The accepted value for the band gap of Eu₃S₄ is around 1.7 eV. The band gap of Eu is 0 eV, as it is metallic.